Measured properties

formula & method & unit cell \\
\hline
Cs4Mg3F10 (orthorhombic) & experiment & a = 6.13 Å, b = 14.56 Å, c = 13.65 Å \\